Q: What heat capacity has been measured for RbO2 (298.15 K)?
A: 77.62 J/(mol K).

Task: give the experimental result for Al (conductor-grade aluminium wire).
Answer: heat capacity 24.2 J/(mol K)

Task: give the experimental result for As (α-As, 298 K).
Answer: heat capacity 24.65 J/(mol K)

Task: give the experimental result for H2O (ice, 268 K).
Answer: heat capacity 37.8 J/(mol K)